Reported measurements

[experimental] Ag2In2GeS6 (monoclinic): unit cell = a = 12.221 Å, b = 7.216 Å, c = 12.204 Å